Measured properties

Ca2Al2.925Fe0.075Si3O12(OH) (zoisite, natural, 298 K) by measurement -> unit cell a = 16.2 Å, b = 5.54 Å, c = 10.07 Å
KAl3Si3O10(OH)2 (muscovite) by measurement -> unit cell a = 5.18 Å, b = 9.02 Å, c = 20.04 Å
TiTe2 (P-3m1) by measurement -> unit cell a = 3.774 Å
Ag2O (Cu2O type) by measurement -> unit cell a = 4.7 Å
Zn3N2 (cubic) by measurement -> unit cell a = 9.763 Å
YbFeMnO4 (R-3m, (1,1)-type) by measurement -> unit cell c = 25.59 Å
Tl2(Ba0.75Sr0.25)2Ca2Cu3O10 (I4/mmm, powder, Tl-2223, nominal formula, refined Tl content 1.85, 298 K) by measurement -> unit cell a = 3.846 Å, c = 35.442 Å
U6Co (tetragonal) by measurement -> unit cell a = 10.36 Å, c = 5.21 Å